Experimental results

Experiment gives Mg3La4Al44O75 (ceramic, sintered at 1680 C) a static permittivity of 13.

Experiments find that SiO2 (film, reactively sputtered film 0.1 um thick, at 1 kHz) has a static permittivity of 3.4.

Experiments find that Si3N4 (crystalline) has a static permittivity of 9.4.

Experiments find that Bi4Ti3O12 (monoclinic, along a, 298 K) has a static permittivity of 120.

Experiments find that Al2O3 (α (sapphire), at 1 MHz, in the basal plane, 298 K) has a static permittivity of 9.3.

Experiments find that BaTiO3 (tetragonal, clamped, along c) has a static permittivity of 100.

Experiment gives Ba(SCN)2(H2O)3 (powder, at 63 MHz, powder value converted to compact solid, 291 K) a static permittivity of 12.85.

Experiments find that LiNbO3 (eps22, unclamped, doped with 2% ZrO2, in the basal plane, 298 K) has a static permittivity of 72.